formula & method & Young's modulus [GPa] \\
\hline
GaN & experiment & 290 \\
C ((100) face, diamond) & experiment & 1050 \\
Al (polycrystal, 99.5% purity, sand cast) & experiment & 69 \\
Ag (fcc, minimum over crystal directions) & experiment & 43 \\
Al (film, sputtered, 0.4 um thick) & experiment & 76 \\
Ni (whisker) & experiment & 213.7 \\
Al6Si2O13 (ceramic, mullite, approximate value) & experiment & 240 \\
Nb (bcc, 298 K) & experiment & 97 \\
Ir (film, spun cast) & experiment & 520 \\
Al2O3 (R-3c, α, 296 K) & experiment & 430 \\
Si (whisker, 2-10 micron) & experiment & 159 \\
Tb (derived from other measured elastic data) & experiment & 57.5 \\
CdTe (ceramic, hot pressed, 298 K) & experiment & 35.9 \\
Cr3C2 (orthorhombic) & experiment & 400 \\
Ti (polycrystal, commercially pure, Grade 2) & experiment & 110 \\
Si (average over directions, assumed Poisson's ratio 0.20, 298 K) & experiment & 188 \\
Cu (fcc, average) & experiment & 110 \\
Ti (commercially pure grades 1-4) & experiment & 108 \\
Cu (film, electroplated 500 nm film, aged in air, annealed 250 C, after CMP) & experiment & 144.04 \\
KBr (cubic) & experiment & 26.9 \\
PbS (along [100], 300 K) & experiment & 99 \\
Si (along [110], 293 K) & experiment & 167.5 \\
Mo (polycrystal, partly recrystallized sheet, 200 K) & experiment & 328 \\
WSi2 (1363 K) & experiment & 248 \\